For CaAl2Si2, the band gap is zero. Ca2Al3Si4 is a metal, with no band gap.